Experiments find that CaV2O6(H2O)4 (at 589 nm, rossite, artificial crystals, least principal value) has a refractive index of 1.71.
Experiment gives K3Th(NO3)7 (at 589 nm, greatest principal value) a refractive index of 1.608.
Experiments find that NaBrO3 (at 492 nm, cubic) has a refractive index of 1.6268.
Experiment gives Be3Al2Si6O18 (at 589 nm, beryl, golden beryl, in the basal plane) a refractive index of 1.575.
Experiments find that PbCrO4 (P21/c, at 671 nm, crocoite, middle principal value) has a refractive index of 2.36.
Experiment gives MgO (at 5000 nm, cubic) a refractive index of 1.6361.
Experiments find that SiC (R3m, at 589 nm, 15R, along c) has a refractive index of 2.6968.
Experiment gives K2MgF4 (at 589 nm, along c) a refractive index of 1.377.
Experiment gives Sm(BrO3)3(H2O)9 (at 589 nm, greatest principal value) a refractive index of 1.601.
Experiments find that Ca5Si6O16(OH)2 (at 589 nm, 9 Å tobermorite (riversideite), orthorhombic, least principal value) has a refractive index of 1.6.
Experiments find that Ge (at 580 nm, bulk sample) has a refractive index of 5.5.
Experiment gives Ca8Al4(Al4Si5)O12(OH)36(H2O)10 (P21/m, at 589 nm, vertumnite, least principal value) a refractive index of 1.531.
Experiment gives Na8K3Fe(SO4)6(OH)2(H2O)10 (R-3, at 589 nm, ungemachite, along c) a refractive index of 1.449.
Experiments find that NH4Cl (solid, visible light) has a refractive index of 1.625.
Experiment gives Mg1.8Fe0.2SiO4 (Pnma, at 589 nm, olivine, natural gem crystal, least principal value) a refractive index of 1.65.
Experiment gives NaNO3 (at 589 nm, in the basal plane) a refractive index of 1.586.
Experiments find that MgHPO4(H2O)3 (at 589 nm, newberyite, single rounded value) has a refractive index of 1.5.
Experiment gives HgS (at 589 nm, cinnabar, along c) a refractive index of 3.2.
Experiment gives Na8Al6Si6O24SO4 (P-43m, at 589 nm, nosean) a refractive index of 1.495.
Experiments find that HgGa2S4 (at 10400 nm, in the basal plane, 298 K) has a refractive index of 2.38.
Experiment gives Ca4Al2O6(ClO3)2(H2O)10 (at 589 nm, hexagonal, along c) a refractive index of 1.521.
Experiment gives SiO2 (at 450 nm, quartz, along c) a refractive index of 1.562.
Experiments find that HIO3 (at 450 nm, α, axes in IRE convention, c = 5.5379 A, along c, 298 K) has a refractive index of 1.8798.
Experiment gives LiNbO3 (at 3e+06 nm, in the basal plane) a refractive index of 7.21.
Experiment gives CaMn2(BeSiO4)3 (at 589 nm, trimerite, middle principal value) a refractive index of 1.72.
Experiments find that Al2O3 (R-3c, at 1000 nm, sapphire, in the basal plane) has a refractive index of 1.76.
Experiments find that RbH2PO4 (at 532 nm, in the basal plane, 293 K) has a refractive index of 1.51.
Experiments find that FeCO3 (R-3c, at 535 nm, siderite, natural crystal, about 1% MnO, in the basal plane) has a refractive index of 1.8804.
Experiments find that LiTaO3 (at 630 nm, in the basal plane) has a refractive index of 2.18.
Experiment gives Ir (at 488 nm) a refractive index of 1.95.
Experiment gives LiAlSi2O6 (at 589 nm, spodumene (kunzite), least principal value) a refractive index of 1.66.
Experiments find that PbZnSiO4 (Pnma, at 589 nm, larsenite, middle principal value) has a refractive index of 1.95.